Reported measurements

compound	resistivity (experimental) [μΩ cm]
LaNiO3 (film, 120 nm film on LAO, 299 K)	760
NbB (Cmcm, CrB type, 298 K)	64.5
Cu0.9025Zn0.0975 (300 K)	3.86
Mo (2000 K)	53.5